According to lab measurements, Si ((111) face, p-Si with SiOx surface layer, with Hg) has a Schottky barrier for holes of 0.7 eV. In the laboratory, Al0.48In0.52As (p-type, Ti/Pt/Au contact stack, with Ti) shows a Schottky barrier for holes of 0.78 eV. According to lab measurements, InP (excess group-V element expected at interface, with Au) has a Schottky barrier for holes of 0.85 eV. According to lab measurements, CuInSe2 (film, with Mo) has a Schottky barrier for holes of 0.3 eV. In the laboratory, Si (p-type Si, epitaxial MBE contact, not corrected for image force, with ErSi2) shows a Schottky barrier for holes of 0.74 eV. According to lab measurements, C (Fd-3m, (001) face, diamond, clean surface prepared by UHV annealing, with Al) has a Schottky barrier for holes of 1.1 eV. In the laboratory, InP ((100) face, in situ cleaned, p-type, with Al) shows a Schottky barrier for holes of 0.62 eV. According to lab measurements, Si (typical value, p-type, with Au) has a Schottky barrier for holes of 0.34 eV. According to lab measurements, WSe2 (extracted with tunnelling model assuming 1.3 eV gap, with Ni) has a Schottky barrier for holes of 0.76 eV. In the laboratory, GaP ((110) face, laterally homogeneous, image-force corrected, with In) shows a Schottky barrier for holes of 1 eV. In the laboratory, Si (p+ Si contact, with TiSi2) shows a Schottky barrier for holes of 0.56 eV. According to lab measurements, SiC (P63mc, 6H, p-type, Fermi-level pinning, with Cs) has a Schottky barrier for holes of 2.3 eV. In the laboratory, Si (p-type, with RhSi) shows a Schottky barrier for holes of 0.34 eV. According to lab measurements, InP ((100) face, p-type, chemically etched surface, with Ni, 300 K) has a Schottky barrier for holes of 0.9 eV. According to lab measurements, C (film, (100) face, diamond, B-doped CVD layer, oxidised surface, with Pt) has a Schottky barrier for holes of 2 eV. In the laboratory, InAs ((110) face, p-type, atomically clean or etched surface, with Cu, 80 K) shows a Schottky barrier for holes of 0.38 eV. In the laboratory, Si (p-type, with Pt, 300 K) shows a Schottky barrier for holes of 0.25 eV. According to lab measurements, GaN (p-type, chemically cleaned, air-exposed, with Ti) has a Schottky barrier for holes of 2.3 eV. In the laboratory, SiC (4H, before anneal, with Au) shows a Schottky barrier for holes of 1.5 eV. According to lab measurements, Ge ((100) face, effective barrier, As implanted after germanidation, segregated at interface by 500 C anneal, with NiGe, 298 K) has a Schottky barrier for holes of 0.52 eV. In the laboratory, SiC (P63mc, (0001) face, 4H, annealed at 300 C, ideality factor 1.29, with Au) shows a Schottky barrier for holes of 1.6 eV. According to lab measurements, SiC (P63mc, 6H, p-type, CVD tungsten, before annealing, ideality factor 1.51, with W, 298 K) has a Schottky barrier for holes of 1.8 eV. According to lab measurements, GaAs ((100) face, p-type, with Pb) has a Schottky barrier for holes of 0.52 eV. In the laboratory, Si (with Ag, 300 K) shows a Schottky barrier for holes of 0.54 eV. According to lab measurements, Ge (p-type) has a Schottky barrier for holes of 0.07 eV. According to lab measurements, SiC (P63mc, 6H, p-type, with Au) has a Schottky barrier for holes of 1.3 eV. In the laboratory, Si0.8Ge0.2 (film, p-type, almost fully relaxed 3500 A layer, with Al, 298 K) shows a Schottky barrier for holes of 0.63 eV. In the laboratory, Si ((100) face, p-type Si, with TiSi2) shows a Schottky barrier for holes of 0.51 eV. According to lab measurements, AlAs (p-type, with Au) has a Schottky barrier for holes of 0.9 eV. According to lab measurements, Si (amorphous, film, a-Si:H, hydrogenated amorphous Si, p-type, no intentional insulating layer, with Y) has a Schottky barrier for holes of 0.94 eV. In the laboratory, AlSb (vacuum-cleaved surface, with Au, 298 K) shows a Schottky barrier for holes of 0.53 eV.